Ba2Ti9O20 (ceramic, at microwave frequency, made from BaTi4O9 and TiO2) was studied experimentally, and its static permittivity equals 39.
Bi3.5La0.5Ti3O12 (ceramic, at 100 kHz) was studied experimentally, and its static permittivity equals 145.
H2O (ice I, 243 K) was studied experimentally, and its static permittivity equals 99.
As measured, CaTiO3 (ceramic) is found to have a static permittivity of 167.
Pb0.92Ca0.08Zr0.53Ti0.47O3 (ceramic, poled, constant stress (eps33T), along poling axis) was studied experimentally, and its static permittivity equals 888.
As measured, CsBr (Pm-3m, CsCl structure, 350 K) is found to have a static permittivity of 6.74.
As measured, SrZr0.965Ti0.035O3 (ceramic, at 5 GHz, 293 K) is found to have a static permittivity of 32.7.
BaTi0.3Ga0.35Nb0.35O3 (ceramic, at microwave frequency) was studied experimentally, and its static permittivity equals 47.
As measured, Ba0.7Sr0.3TiO3 (at 1 kHz) is found to have a static permittivity of 4322.9.
As measured, Se (hexagonal (grey, metallic), at 3.3 cm wavelength) is found to have a static permittivity of 8.5.
As measured, Mg2Al4Si5O18 (ceramic, cordierite, commercial microwave dielectric ceramic) is found to have a static permittivity of 4.5.
GaAs (constant stress (unclamped)) was studied experimentally, and its static permittivity equals 12.5.
As measured, Ag0.5In1.5Te2.5 (298 K) is found to have a static permittivity of 17.
CuO (film, anodic passive film on the metal) was studied experimentally, and its static permittivity equals 18.
As measured, Ca4.85Zn0.15Ta2TiO12 (ceramic, at 4.15 GHz) is found to have a static permittivity of 37.
As measured, KH2PO4 (high frequency, clamped, along c) is found to have a static permittivity of 21.